compound & method & Vickers hardness [kgf/mm²] \\
\hline
Al2O3 (ceramic, sol-gel grit, microwave sintered 1500 C/15 min, density 3.90 g/cm3) & experiment & 2320 \\
Mg (polycrystal, microhardness, stir cast, 99.8% purity) & experiment & 51 \\
MoNbTaW (Im-3m, bcc) & experiment & 454 \\
Sm (polycrystal, α, as cast, 298 K) & experiment & 42 \\
Pt0.958W0.042 (annealed at 1200 C) & experiment & 133 \\
CrN (film, ion-plated hard coating) & experiment & 2400 \\
Si3N4 (ceramic, engineering ceramic, density 3275 kg/m3, 298 K) & experiment & 1320 \\
Fe70.5Al27Cr2.5 (Fm-3m, D03, annealed 48 h at 475 C) & experiment & 321 \\
FeTiO3 (ilmenite, 100 g load, mean value, natural mineral) & experiment & 611 \\
V0.968O0.032 (Im-3m, bcc, interstitial oxygen at solubility limit) & experiment & 450 \\
Ti2ZrVNb & experiment & 350 \\
Al5Nb24Ti40V5Zr26 (bcc) & experiment & 352 \\
CuBiS2 (emplectite, natural mineral, mean, perpendicular to elongation) & experiment & 222 \\
CaB6 & experiment & 2600 \\
Mo0.921Ta0.079 (411 K) & experiment & 214 \\
AlN (film, aerosol-deposited at room temperature, unannealed) & experiment & 1470 \\